Experimental results

formula	transition pressure (measured) [GPa]
H2O (hexagonal ice, to high-density amorph, onset, approximate, uniaxial loading, irreversible, 77 K)	1
CaF2 (Pnma, orthorhombic α, reverse transition to cubic fluorite β phase, decreasing pressure (hysteresis), 300 K)	3.5
Cd3As2 (tetragonal, to monoclinic)	2.57
SiC (ceramic, approximate, shock-induced, 6H and 3C samples, to high-pressure phase considered NaCl-type)	110
Si (P63/mmc, hcp (Si VII), to fcc (Si VIII), on compression)	79
Er (hP2 (Mg type), to hR3 (Sm type), 298 K)	12.4
Bi (III, to Bi V)	7.75
AlP (to NiAs-type structure)	9.5
ZnTe (ZnTe-II, to second high-pressure phase, indexed as monoclinic, increasing pressure)	12
CaCO3 (CaCO3-VI, to CaCO3-III, on decompression, 298 K)	5.4
Fe (Im-3m, α, to ε, onset on increasing pressure, 723 K)	8.2
Ho2O3 (C2/m, monoclinic B-type, to hexagonal A-type, on compression)	14.8